compound, source, Néel temperature [K]
ErMnO3 (hexagonal YMnO3 type), experimental, 79
"La0.5Ca0.5MnO3 (approximate, first-order with charge ordering, upper value of thermal hysteresis, in 1 T field)", experimental, 190